The bandgap is 1.71 eV for Y6Ge2.5S14, 0 eV for Y3Ru4Ge13, 0 eV for Y3Os4Ge13, 0 eV for Y2C2Br2, 3.1 eV for SrY2S4, 0 eV for B12Y, 0 eV for YRuB2, 0 eV for YZn, 0 eV for YbAlB4 and 0 eV for Yb2Ni12P7.